Measured properties

formula	density (measured) [g/cm³]
Al2O3 (corundum, average for natural mineral samples)	4
MnSb2O4 (P42/mbc, Pb3O4 type)	5.31
Mn3Al2Ge3O12 (Ia-3d, garnet)	4.96
Ca3Al7.7Si3P4O23.5(OH)12.1F2(H2O)8 (krásnoite, trigonal, calculated from X-ray cell)	2.476
Fe0.560Mg0.440SO4(H2O)7 (monoclinic, 293.65 K)	1.807
NbSe2	6.28
LaFeO3 (Pnma, orthorhombic perovskite, Pbnm setting, X-ray density)	6.656
Sm (trigonal, 298 K)	7.54
Ce (Fm-3m, β, fcc, calculated from cell dimensions)	6.81
LaSi2 (β)	5.1
DyCl3 (monoclinic, 298 K)	3.6
Ag8GeTe2S4 (alburnite, calculated from X-ray cell)	7.828